Reported measurements

Al2O3 (ceramic, 99% alumina) by measurement -> heat capacity 78 J/(mol K)
Ag (average value) by measurement -> heat capacity 25.3 J/(mol K)